## SrF2 (Fm-3m)
Experimental results
Young's modulus: 89 GPa

## Mg
Experimental results
Young's modulus: 48 GPa